Some typical values of the band gap are 0 eV for Pt2Y3 and 0 eV for plutonium beryllide.